Q: What superconducting temperature has been measured for Lu(Rh0.85Ru0.15)4B4 (I41/acd, LuRu4B4 type)?
A: 9 K.

Task: give the experimental result for La1.85Sr0.15CuO4 (I4/mmm, K2NiF4 type).
Answer: superconducting temperature 40 K

Task: give the experimental result for As0.33InTe0.67.
Answer: superconducting temperature 1.15 K

Q: What superconducting temperature has been measured for Pd0.95Pt0.05Te2 (P-3m1, C6)?
A: 1.71 K.

Task: give the experimental result for Nd1.85Ce0.15CuO4 (polycrystal, annealed 7 h in N2, onset of resistivity drop).
Answer: superconducting temperature 15 K

Task: give the experimental result for V3Sn (Pm-3n, A15).
Answer: superconducting temperature 3.8 K

Task: give the experimental result for SrTiO3 (perturbed perovskite, doped n-type, maximum over carrier concentration).
Answer: superconducting temperature 0.65 K

Q: What superconducting temperature has been measured for Hg0.9Mo0.1Ba2CuO4 (1201, midpoint, as-synthesised)?
A: 68 K.